In the laboratory, CsI (Hill average of single-crystal elastic constants, 298 K) shows a shear modulus of 7.4 GPa.
According to lab measurements, ZrO2 (monoclinic) has a shear modulus of 96.5 GPa.
In the laboratory, B4C (ceramic) shows a shear modulus of 197.2 GPa.
In the laboratory, B4C (ceramic, dense single-phase, 298 K) shows a shear modulus of 190 GPa.
According to lab measurements, PbF2 (Fm-3m, fluorite, Hill average of single-crystal constants, 298 K) has a shear modulus of 22.43 GPa.
According to lab measurements, NaBr (polycrystal, cubic, polycrystal average from single-crystal data, 293 K) has a shear modulus of 11 GPa.
In the laboratory, Ti2SC (211 MAX phase) shows a shear modulus of 129 GPa.
In the laboratory, Hg2Br2 (tetragonal, Hill average of single-crystal constants, 298 K) shows a shear modulus of 6.05 GPa.